Experimental results

formula	saturation magnetisation (experimental) [T]
Mn2.6Ga (I4/mmm, film, D0_22, on SrTiO3 (001), 300 K)	0.44
Ni0.799Fe0.170Mo0.031 (nominal composition)	0.8
Sm0.3Lu0.3Y1.48Ca0.92Ge0.92Fe4.08O12 (film, garnet)	0.032
Cu0.6Zn0.4Fe2O4 (Fd-3m, spinel, bulk, approximate value)	0.415
Co1.02Fe1.98O4 (Fd-3m, ceramic, spinel, annealed 24 h at 600 C, water quenched)	0.553
Fe (0 K)	2.17
Fe0.662Co0.338 (35 wt% Co, maximum of Fe-Co alloys)	2.45
Mn0.61Zn0.35Fe2.04O4 (Fd-3m, spinel, 450 K)	0.0226
Fe23B6	1.696
Fe (soft iron, saturation induction)	2.16
Co (293 K)	1.784
Y3Fe5O12 (probably low temperature)	0.25
Mn0.4Zn0.6Fe2O4 (film, 72 um polycrystalline film on Si, as deposited at 650 C)	0.4
EuS (0 K)	1.558
Fe (0 K)	2.212
MnSb (P63/mmc, NiAs type)	0.968
YbFeO3 (orthoferrite, weak net moment of canted antiferromagnet)	0.0143
Fe2O3 (γ)	0.452
Fe (film, bcc, 25 nm epitaxial film on GaAs(001), 298 K)	2.14
BaSc0.6Fe11.4O19 (film, magnetoplumbite, polycrystalline film, 5.2 um thick)	0.385
Fe80B11Si9 (amorphous, 298 K)	1.6
Co17Lu2 (298 K)	1.41
Co2Cr0.6Fe0.4Al (Pm-3m, film, B2, 298 K)	0.653
Fe (annealed industrial pure iron, above 99.8% Fe)	2.16